Values from experiment

## AgReO4 (I41/a)
Experimental results
density: 6.933 g/cm³